composition & method & heat capacity [J/(mol K)] \\
\hline
PdO (298 K) & experiment & 31.41 \\
RuO2 & experiment & 52.69 \\
Al2SiO5 (sillimanite, 298 K) & experiment & 121.93 \\
B (298 K) & experiment & 11.7 \\
UAsTe (298 K) & experiment & 81.3 \\
Fe (α, bcc, 298 K) & experiment & 25.1 \\
Cr (bcc, 298 K) & experiment & 23.3 \\
Ga (298 K) & experiment & 26.03 \\
CuO (298 K) & experiment & 42.33 \\
Al (Fm-3m, fcc, 293 K) & experiment & 25.08 \\
TiO2 (anatase, 298 K) & experiment & 55.32 \\
ThO2 (298 K) & experiment & 61.8 \\